## GaSb (heavy holes)
Lab-measured results
hole mass: 0.27 m_e

## Ru2Si3 (Pbcn, orthorhombic)
Lab-measured results
hole mass: 7.5 m_e

## InAs (heavy holes)
Lab-measured results
hole mass: 0.4 m_e

## Ge (Fd-3m, diamond, along [001], heavy holes)
Lab-measured results
hole mass: 0.204 m_e

## HgSe (F-43m, sphalerite)
Lab-measured results
hole mass: 0.3 m_e

## Te (along c)
Lab-measured results
hole mass: 0.26 m_e

## CrSi2 (along c)
Lab-measured results
hole mass: 5 m_e

## GaSb (F-43m, zincblende, heavy holes, 300 K)
Lab-measured results
hole mass: 0.283 m_e

## GaP (F-43m, zincblende, parallel to [111], heavy holes, 1.6 K)
Lab-measured results
hole mass: 0.67 m_e

## Cu2O (Pn-3m, cuprite, polaron mass, uncorrected, light holes)
Lab-measured results
hole mass: 0.58 m_e

## SiC (α, weighted average)
Lab-measured results
hole mass: 1 m_e

## Ge (band curvature mass, heavy holes, 298 K)
Lab-measured results
hole mass: 0.34 m_e

## PbTe (band edge, L valley, T <= 8 K, transverse)
Lab-measured results
hole mass: 0.026 m_e

## PbTe (Fm-3m, rock-salt, 300 K)
Lab-measured results
hole mass: 0.05 m_e

## GaP (F-43m, zincblende, light holes, 300 K)
Lab-measured results
hole mass: 0.16 m_e

## CuCl (from emission band temperature shift)
Lab-measured results
hole mass: 2 m_e